Experimental results

formula & method & unit cell \\
\hline
Ca3Fe2(OH)8.64(SiO4)0.84 (Ia-3d, hydroandradite) & experiment & a = 12.54 Å \\
KB5O8(H2O)4 & experiment & c = 8.97 Å \\
C (P63mc, graphite, hexagonal graphite) & experiment & a = 2.46 Å, c = 6.71 Å \\
Al53Si9Cu25.5Fe12.5 (1/1 cubic approximant) & experiment & a = 12.32 Å \\
Co3Mo (P63/mmc, Ni3Sn type) & experiment & c = 4.11 Å \\
BaSnO3 (perovskite, cubic or pseudocubic cell) & experiment & a = 4.12 Å \\
TbH0.20 (775 K) & experiment & a = 3.65 Å, c = 5.77 Å \\
Cs2MnF5(H2O) & experiment & a = 9.73 Å, b = 8.69 Å, c = 4.25 Å \\
LaRu4Sb12 (Im-3, filled skutterudite, high-pressure synthesis) & experiment & a = 9.28 Å \\
Ti2Fe (cubic) & experiment & a = 11.3 Å \\
PtGe (orthorhombic) & experiment & a = 6.09 Å, b = 5.73 Å, c = 3.71 Å \\
RhBi2 (arsenopyrite, 298 K) & experiment & a = 6.96 Å \\
FeAsS (arsenopyrite, natural crystal, slightly As-rich) & experiment & a = 5.77 Å \\
KMg3(AlSi3O10)F2 (fluorophlogopite 1M, synthetic) & experiment & a = 5.31 Å, b = 9.2 Å, c = 10.14 Å \\
TiCu3 (TiCu3 type, orthorhombic) & experiment & c = 4.31 Å \\
Zn(PO3)2 (polymorph with the long 16.36 A c axis) & experiment & a = 7.64 Å, b = 7.62 Å, c = 16.36 Å \\